In the laboratory, PbSe (Fm-3m, halite) shows a static permittivity of 280.
According to lab measurements, Si3N4 (ceramic, commercial dense ceramic) has a static permittivity of 8.
In the laboratory, CaTa2O6 (ceramic, microwave dielectric ceramic) shows a static permittivity of 21.2.
In the laboratory, C (diamond, table mostly at 300 K) shows a static permittivity of 5.5.
According to lab measurements, SrSO4 (celestite, along a) has a static permittivity of 7.7.
According to lab measurements, K0.5Na0.5NbO3 (ceramic, orthorhombic, hot pressed) has a static permittivity of 490.
In the laboratory, Ba3NiTa2O9 (ceramic, perovskite, microwave, 7 GHz) shows a static permittivity of 23.
In the laboratory, CaTe2O5 (ceramic, at 10 GHz) shows a static permittivity of 19.3.
In the laboratory, MgAl2O4 (Fd-3m, ceramic, spinel, at 1 MHz, 293 K) shows a static permittivity of 8.11.
According to lab measurements, Sr3CoTa2O9 (ceramic, perovskite, microwave, about 7 GHz) has a static permittivity of 23.
According to lab measurements, MgTi2O5 (at 1 MHz, 293 K) has a static permittivity of 16.
According to lab measurements, Al2O3 (film, anodic oxide) has a static permittivity of 8.
According to lab measurements, CaLa4Ti4O15 (P-3m1, ceramic, at 6.98 GHz, 94.8% dense) has a static permittivity of 41.1.
According to lab measurements, LaAlO3 (K33, at 96 GHz, along c) has a static permittivity of 25.2.
In the laboratory, BN (at 100 MHz, 283 K) shows a static permittivity of 4.15.
According to lab measurements, Co0.75Ni0.25O (at 100 MHz, strong dispersion below, 300 K) has a static permittivity of 15.3.
In the laboratory, Bi0.5Na0.5TiO3 (film, eps33, at 10 or 100 kHz) shows a static permittivity of 270.
According to lab measurements, BaSO4 (barite, at about 100 Hz, along a) has a static permittivity of 7.13.
According to lab measurements, Bi12GeO20 (clamped, 298 K) has a static permittivity of 38.
In the laboratory, ZnS (F-43m, zinc blende) shows a static permittivity of 7.5.
According to lab measurements, Ba4.5Sm9Ti18O54 (ceramic, at microwave frequency, conventionally sintered) has a static permittivity of 82.
In the laboratory, Pr(Mg0.5Ti0.5)O3 (ceramic, at 10 GHz) shows a static permittivity of 28.
According to lab measurements, SrNb2O6 (ceramic, at microwave frequencies) has a static permittivity of 20.1.
In the laboratory, Li0.25Sm0.75Mg0.25Ti0.75O3 (Pnma, ceramic, perovskite, microwave frequency, 96.1% dense) shows a static permittivity of 38.5.